{"formula": "MgBaF4 (orthorhombic, adiabatic, Hill average of measured single-crystal constants, 293 K)", "source": "experimental", "bulk modulus [GPa]": 60.65}
{"formula": "YbS", "source": "experimental", "bulk modulus [GPa]": 60}
{"formula": "MgAl2O4 (Fd-3m, spinel, isothermal, K' assumed 4)", "source": "experimental", "bulk modulus [GPa]": 194}
{"formula": "SiO2 (P42/mnm, stishovite (rutile type), fitted with K' = 1.7)", "source": "experimental", "bulk modulus [GPa]": 313}
{"formula": "Fe (α, bcc, derived from measured single-crystal elastic constants, 298 K)", "source": "experimental", "bulk modulus [GPa]": 173}
{"formula": "Ca (298 K)", "source": "experimental", "bulk modulus [GPa]": 17.5}
{"formula": "PbTe (6-coordinate)", "source": "experimental", "bulk modulus [GPa]": 38.9}
{"formula": "ZrSiO4 (I41/amd, zircon, adiabatic, Hill average from single-crystal elastic constants, 298 K)", "source": "experimental", "bulk modulus [GPa]": 227.98}
{"formula": "Pt (Vinet fit, 300 K)", "source": "experimental", "bulk modulus [GPa]": 277}
{"formula": "Mg1.7Fe0.22H0.16SiO4 (Fd-3m, ringwoodite (spinel structure), isothermal, hydrous, third-order Birch-Murnaghan fit, 298 K)", "source": "experimental", "bulk modulus [GPa]": 175}
{"formula": "Cu (80 K)", "source": "experimental", "bulk modulus [GPa]": 141.4}
{"formula": "Al (Fm-3m, polycrystal, fcc, 298 K)", "source": "experimental", "bulk modulus [GPa]": 74}
{"formula": "Gd2O3 (Ia-3, cubic C-type, pressure derivative fixed at 4)", "source": "experimental", "bulk modulus [GPa]": 134}
{"formula": "Al2SiO4F2 (topaz, Reuss value from single-crystal elastic constants, 293 K)", "source": "experimental", "bulk modulus [GPa]": 170.1}
{"formula": "Ni (120 K)", "source": "experimental", "bulk modulus [GPa]": 186.6}
{"formula": "MgAl2O4 (adiabatic, 298 K)", "source": "experimental", "bulk modulus [GPa]": 197.2}